Laboratory data

Si (level E232, slow-diffusing, for Hf) by measurement -> defect level below the conduction band 0.44 eV
Si (ion-implanted at Si-SiO2 interface, for Ba) by measurement -> defect level below the conduction band 0.32 eV
Si (donor, for Fe) by measurement -> defect level below the conduction band 0.75 eV
GaN (Si-related deep trap, for Si) by measurement -> defect level below the conduction band 0.4 eV
Si (for Mn) by measurement -> defect level below the conduction band 0.11 eV
Ge (double acceptor, -/2-, substitutional, apparent activation energy, for Ti) by measurement -> defect level below the conduction band 0.228 eV
Si (donor, thermal ionization energy, for P) by measurement -> defect level below the conduction band 0.044 eV
Si (double acceptor (--/-), CH1AB configuration, DLTS activation energy, for CH complex) by measurement -> defect level below the conduction band 0.07 eV
Si (acceptor, (0/-), bistable, for interstitial carbon-substitutional carbon pair) by measurement -> defect level below the conduction band 0.17 eV
Ge (for Ag) by measurement -> defect level below the conduction band 0.25 eV
InP (acceptor, Fe3+/Fe2+, for Fe) by measurement -> defect level below the conduction band 0.63 eV
Si (acceptor, substitutional, for Au) by measurement -> defect level below the conduction band 0.54 eV